Laboratory data

According to lab measurements, CoO has a Curie-Weiss temperature of -330 K.
According to lab measurements, Co has a Curie-Weiss temperature of 1415 K.
According to lab measurements, Ce3In (Pm-3m, Cu3Au type) has a Curie-Weiss temperature of -33 K.
In the laboratory, YbPdSn (Pnma, TiNiSi type) shows a Curie-Weiss temperature of -5 K.
According to lab measurements, DyTl3 (Pm-3m, AuCu3 type, fit below 200 K) has a Curie-Weiss temperature of -20 K.
In the laboratory, CoF2 (P42/mnm, rutile, Curie-Weiss fit above about 50 K) shows a Curie-Weiss temperature of -50 K.